Values from experiment

Task: give the experimental result for InP (300 K).
Answer: hole mass 0.56 m_e